[experimental] FeAsS (arsenopyrite, relative to stainless steel, for Fe, 80 K): isomer shift = 0.35 mm/s